Measured properties

compound, source, work function [eV]
"Ag ((111) face, clean surface)", experimental, 4.7
"Si ((001) face, p-type, clean 2x1 surface before oxidation, 571 K)", experimental, 5.16
Pd (approximate mid-value of reported values), experimental, 5.1
"W (Im-3m, (100) face, bcc)", experimental, 4.63